{"formula": "ZnO (P63mc, wurtzite, bond parallel to c axis, for Zn-O, along c)", "source": "measured", "bond length [Å]": 2}
{"formula": "TiO2 (Pbca, brookite, Ti-O(Ib) bond, shortest, for Ti-O, 898 K)", "source": "measured", "bond length [Å]": 1.9}
{"formula": "ZnS (F-43m, zincblende, for Zn-S)", "source": "measured", "bond length [Å]": 2.3}
{"formula": "HgCl(SCN) (orthorhombic, for Hg-S)", "source": "measured", "bond length [Å]": 2.3}
{"formula": "Co2SiO4 (mean M-X distance, for Co-O)", "source": "measured", "bond length [Å]": 2.1}
{"formula": "UPt3 (minimum U-U distance, for U-U)", "source": "measured", "bond length [Å]": 4.1}
{"formula": "(NH4)4UF8 (C2/c, one of four inequivalent U-F distances, for U-F)", "source": "measured", "bond length [Å]": 2.3}
{"formula": "KNiIO6 (P312, PbSb2O6 type, for K-O)", "source": "measured", "bond length [Å]": 2.6}
{"formula": "ZrTe3O8 (6-fold Zr, for Zr-O)", "source": "measured", "bond length [Å]": 2}
{"formula": "MgTiO3 (R-3, geikielite, for Mg-O)", "source": "measured", "bond length [Å]": 2}
{"formula": "KH2PO4 (I-42d, for P-O)", "source": "measured", "bond length [Å]": 1.5}
{"formula": "Y0.4Pr0.6Ba2Cu3O7 (orthorhombic, Cu(2)-O(2) bond, for Cu-O)", "source": "measured", "bond length [Å]": 1.9}
{"formula": "CaPd3O4 (Pm-3n, powder, NaxPt3O4 type, for Pd-O)", "source": "measured", "bond length [Å]": 2}
{"formula": "Nd2(SO4)3(H2O)8 (to O(1), one of eight Nd-O, for Nd-O)", "source": "measured", "bond length [Å]": 2.4}
{"formula": "PuPb3 (Pm-3m, AuCu3 type, for Pu-Pb)", "source": "measured", "bond length [Å]": 3.4}
{"formula": "CaBi2O2(CO3)2 (beyerite, four equal Bi-O distances, for Bi-O)", "source": "measured", "bond length [Å]": 2.3}
{"formula": "ErRh4B4 (I41/acd, LuRu4B4 type, for Er-B)", "source": "measured", "bond length [Å]": 3}
{"formula": "K2Mo6S6 (P63/m, powder, Tl2Mo6Se6 type, shortest of the cation-chalcogen distances, for K-S)", "source": "measured", "bond length [Å]": 3.4}
{"formula": "ZnO (P63mc, wurtzite, the three bonds not along c, for Zn-O)", "source": "measured", "bond length [Å]": 2}
{"formula": "Mg(BH4)2(NH3)2(NH3BH3) (P4bm, tetragonal P4bm, for Mg-B)", "source": "measured", "bond length [Å]": 2.3}
{"formula": "Cd0.3Pt3O4 (for Pt-Pt)", "source": "measured", "bond length [Å]": 2.8}
{"formula": "VOSO4(H2O)5 (β, short vanadyl V=O bond, for V-O)", "source": "measured", "bond length [Å]": 1.6}
{"formula": "LiAs (for Li-As)", "source": "measured", "bond length [Å]": 2.8}
{"formula": "Ca3Si2O7 (P21/c, rankinite, average over CaO7 polyhedron, Ca1 site, for Ca-O)", "source": "measured", "bond length [Å]": 2.4}